Reported measurements

- MgFe2O4 (spinel, 293 K): saturation magnetisation (experimental) 0.14 T
- Mg0.9Mn0.1Fe2O4 (spinel): saturation magnetisation (experimental) 0.25 T
- Fe (approximate): saturation magnetisation (experimental) 2.2 T
- EuS (0 K): saturation magnetisation (experimental) 1.5 T
- Fe3B (298 K): saturation magnetisation (experimental) 1.6 T
- Fe0.717Al0.283 (nominal 16% Al by weight, quenched from 600 C): saturation magnetisation (experimental) 0.8 T
- Li0.5Fe2.5O4 (spinel): saturation magnetisation (experimental) 0.35 T
- CuFe2O4 (spinel, 293 K): saturation magnetisation (experimental) 0.18 T
- Fe80B20 (amorphous, as-quenched ribbon, given as induction, 300 K): saturation magnetisation (experimental) 1.6 T
- NiFe2O4 (ceramic, inverse spinel, typical guide value): saturation magnetisation (experimental) 0.35 T
- BaFe12O19 (P63/mmc, magnetoplumbite, 0 K): saturation magnetisation (experimental) 0.72 T
- SrFe12O19 (M-type hexaferrite, 298 K): saturation magnetisation (experimental) 0.47 T
- Fe (bcc): saturation magnetisation (experimental) 2.1 T
- Eu2Er1Ga0.7Fe4.3O12 (garnet, 298 K): saturation magnetisation (experimental) 0.02 T
- Cu2MnIn (298 K): saturation magnetisation (experimental) 0.63 T
- Co85Zr5Nb10 (amorphous, film, 298 K): saturation magnetisation (experimental) 1 T